{"formula": "ZnFe2O4 (Fd-3m, powder, spinel, minor phase in hexaferrite powder, 298 K)", "source": "experimental", "unit cell": "a = 8.43 Å"}
{"formula": "NiP2 (NiP2 type, monoclinic)", "source": "experimental", "unit cell": "b = 5.62 Å"}
{"formula": "NiV3 (Pm-3n, A15)", "source": "experimental", "unit cell": "a = 4.71 Å"}
{"formula": "KAlSi3O8 (powder, adularia, potassium-exchanged natural feldspar)", "source": "experimental", "unit cell": "a = 8.6 Å, b = 12.99 Å, c = 7.19 Å"}
{"formula": "KFCa4(Si2O5)4(H2O)8 (P4/mnc, apophyllite)", "source": "experimental", "unit cell": "a = 9 Å, c = 15.84 Å"}
{"formula": "In3P2O8 (cubic)", "source": "experimental", "unit cell": "a = 11.15 Å"}
{"formula": "TiN (fcc metal lattice, 298 K)", "source": "experimental", "unit cell": "a = 4.24 Å"}
{"formula": "Co3Ga0.5As1.5 (hexagonal, quenched from 800 C)", "source": "experimental", "unit cell": "a = 3.82 Å, c = 5.1 Å"}